compound	unit cell (measured)
SmCu9.2Mn1.8 (Ce(Mn,Ni)11 type)	a = 8.36 Å, c = 4.94 Å
CoPu3 (Re3B type)	a = 3.48 Å, b = 10.98 Å, c = 9.22 Å
HfSiO4 (I41/amd, zircon)	a = 6.57 Å, c = 5.96 Å
Ho3Fe5O12 (Ia-3d, garnet)	a = 12.35 Å
NH4Fe2F6 (CsAgFeF6 type)	a = 7.04 Å, b = 7.45 Å, c = 10.12 Å
Nb2GaC	a = 3.13 Å, c = 13.56 Å
Bi4Ti3O12 (Aurivillius, B1a1)	a = 5.45 Å
SiC (P63mc, 4H, Al-doped, about 1 at% Al)	c = 10.09 Å